Cu2Te
Bandgap: 1.04 eV

In2Mo6Te6
Bandgap: 0 eV